Reported measurements

Measurements on Zn0.9Co0.1O (printed per dopant cation) yield a saturation moment per atom of 0.1 μB.
By experiment, one obtains for CrTe (ferromagnetic state) a saturation moment per atom of 1.15 μB.
By experiment, one obtains for MgFe2O4 (Fd-3m, spinel, rapidly quenched) a saturation moment per atom of 0.319 μB.
Measurements on Fe0.875Os0.125 yield a saturation moment per atom of 0.69 μB.
By experiment, one obtains for Ba3Ni2Fe24O41 (P63/mmc, Z-type hexaferrite, 0 K) a saturation moment per atom of 0.351 μB.
Measurements on LaCo12B6 (R-3m, at 2 T, 4 K) yield a saturation moment per atom of 0.285 μB.
By experiment, one obtains for MgRh0.75Fe1.25O4 (Fd-3m, polycrystal, spinel) a saturation moment per atom of 0.117 μB.
Measurements on Pr0.4Dy0.6Al2 (4.2 K) yield a saturation moment per atom of 1.48 μB.